Task: give the experimental result for N2 (α, to tetragonal gamma phase, approximate, low temperature).
Answer: transition pressure 3.5 kbar

Task: give the experimental result for CaMgGe2O6 (diopside, decomposes to CaGeO3 garnet + MgGeO3 ilmenite, approximate, 973 K).
Answer: transition pressure 80 kbar

Q: What transition pressure has been measured for Sb (rhombohedral, to unspecified high-pressure form, 298 K)?
A: 85 kbar.

Task: give the experimental result for MnSiO3 (rhodonite, to pyroxmangite structure, approximate equilibrium boundary, 1673 K).
Answer: transition pressure 45 kbar

Task: give the experimental result for Tb (P63/mmc, hcp, to Sm-type structure).
Answer: transition pressure 35 kbar

Q: What transition pressure has been measured for SmS (semiconducting, to metallic intermediate-valence phase)?
A: 6.5 kbar.

Task: give the experimental result for P (rhombohedral black (A7), to cubic black phosphorus).
Answer: transition pressure 111 kbar

Task: give the experimental result for Se (amorphous, to metallic phase).
Answer: transition pressure 105 kbar

Q: What transition pressure has been measured for SrMnO3 (4H, to 6H, 973 to 1573 K)?
A: 50 kbar.

Task: give the experimental result for BN (graphite-like hexagonal, to cubic BN (borazon), 1573 K).
Answer: transition pressure 60 kbar

Q: What transition pressure has been measured for RbCl?
A: 5.3 kbar.

Task: give the experimental result for KCl (Fm-3m, NaCl structure (B1), to CsCl structure (B2), equilibrium pressure from transformation kinetics, 298 K).
Answer: transition pressure 19 kbar